- NaI (1s, for Na): core-level binding energy (measured) 1071.6 eV
- Te (4d3/2, for Te): core-level binding energy (measured) 41.9 eV
- TiN (Ti 2p3/2, C 1s = 284.6 eV, in TiN+BN heated at 1000 °C, for Ti): core-level binding energy (measured) 455.5 eV
- CaO (1s, approximate, C 1s = 284.6 eV reference, for O): core-level binding energy (measured) 529.8 eV
- Ag0.91Au0.09 (3p3/2, for Ag): core-level binding energy (measured) 572.9 eV
- In2Te3 (3d5/2, for In): core-level binding energy (measured) 444.5 eV
- TiO2 (amorphous, film, 2p1/2, anodic film on NiTi, for Ti): core-level binding energy (measured) 464.75 eV
- B7O (hexagonal, 1s, middle of three components, for B): core-level binding energy (measured) 188.56 eV
- NaNbO3 (Pmc21, powder, orthorhombic, 3d5/2, for Nb): core-level binding energy (measured) 206.67 eV
- Pt (4d3/2, for Pt): core-level binding energy (measured) 331.6 eV
- Sr (3d5/2, for Sr): core-level binding energy (measured) 133 eV
- Bi (4s, for Bi): core-level binding energy (measured) 939 eV
- CrN (1s, for N): core-level binding energy (measured) 396.6 eV
- SrF2 (powder, 3d5/2; doped with 5 mol% Ce and 5 mol% Eu, nanocrystalline; C 1s at 284.8 eV, for Sr): core-level binding energy (measured) 133.5 eV
- K (3p1/2, relative to vacuum level, for K): core-level binding energy (measured) 20 eV
- Al2O3 (1s, C 1s = 285.0 eV reference, for O): core-level binding energy (measured) 530.9 eV